{"formula": "Cu3.2Mo6S8 (low-temperature modification)", "source": "experimental", "superconducting temperature [K]": 6.4}
{"formula": "La (one of two listed values)", "source": "experimental", "superconducting temperature [K]": 4.88}
{"formula": "PbTa3 (Pm-3n, A15, synthesised at high pressure)", "source": "experimental", "superconducting temperature [K]": 17}
{"formula": "MgB2 (film, on r-plane sapphire)", "source": "experimental", "superconducting temperature [K]": 38}
{"formula": "La0.8Rh4P12 (Im-3, filled skutterudite, onset, extrapolated to ambient pressure from high-pressure data)", "source": "experimental", "superconducting temperature [K]": 13.6}
{"formula": "HoBa2Cu3O7 (oxygen content approximate)", "source": "experimental", "superconducting temperature [K]": 93}
{"formula": "SnMo6S8 (Chevrel phase)", "source": "experimental", "superconducting temperature [K]": 14}
{"formula": "Tl2Ba2Ca2Cu3O10 (2223)", "source": "experimental", "superconducting temperature [K]": 121}
{"formula": "ErRh4B4 (I41/acd, LuRu4B4 type, onset, carbon-doped sample)", "source": "experimental", "superconducting temperature [K]": 7.5}
{"formula": "HgBa2Ca2Cu3O8 (underdoped, oxygen content 8+delta)", "source": "experimental", "superconducting temperature [K]": 115}
{"formula": "Pt2Y (C15)", "source": "experimental", "superconducting temperature [K]": 1.7}
{"formula": "ErBa2Cu3O7 (Er-123, highest reported, nominal oxygen content)", "source": "experimental", "superconducting temperature [K]": 92}
{"formula": "U0.85Mo0.15 (Im-3m, polycrystal, γ-U (A2), splat-cooled)", "source": "experimental", "superconducting temperature [K]": 2.11}
{"formula": "Nd1.85Ce0.15CuO4 (T′, electron-doped, slightly oxygen-deficient (O4-δ))", "source": "experimental", "superconducting temperature [K]": 24}
{"formula": "BiCu", "source": "experimental", "superconducting temperature [K]": 1.33}
{"formula": "Nb3Ga", "source": "experimental", "superconducting temperature [K]": 20.3}
{"formula": "SrTiO3", "source": "experimental", "superconducting temperature [K]": 0.3}
{"formula": "TlBa2CuO5 (Tl-1201)", "source": "experimental", "superconducting temperature [K]": 25}
{"formula": "Tl0.6Pb0.4Ba0.4Sr1.6Ca2Cu3O10 (ceramic, Tl-1223, typical value, nominal composition, untextured, ~88% dense)", "source": "experimental", "superconducting temperature [K]": 115}
{"formula": "ErFeAsO0.95H0.05 (P4/nmm, ZrCuSiAs type)", "source": "experimental", "superconducting temperature [K]": 41}
{"formula": "HfP1.55Se0.45 (P4/nmm, PbFCl type, onset, approximate)", "source": "experimental", "superconducting temperature [K]": 5.36}
{"formula": "Ca0.5Na0.5Fe2As2 (122, approximate)", "source": "experimental", "superconducting temperature [K]": 20}
{"formula": "Tl0.5Pb0.5Sr2CaCu2O7 (approximate value)", "source": "experimental", "superconducting temperature [K]": 85}
{"formula": "SmMo6Se8 (R-3, Chevrel phase, rhombohedral)", "source": "experimental", "superconducting temperature [K]": 6.6}